Experimental results

As measured, Zn (for Zn, in the basal plane, 513 to 683 K) is found to have an activation energy of diffusion of 1.0538 eV.

InP (for Au, 873 to 1173 K) was studied experimentally, and its activation energy of diffusion equals 0.73 eV.

As measured, Re (volume self-diffusion, no electric field, from tip shape change, for Re) is found to have an activation energy of diffusion of 5.3 eV.

As measured, ZnS (for Mn, 773 to 1073 K) is found to have an activation energy of diffusion of 2.46 eV.